Reported measurements

formula	elastic constant C11 (experimental) [GPa]
SiO2 (α-quartz)	87
CsBr (Pm-3m, CsCl type, adiabatic, 286 K)	30.77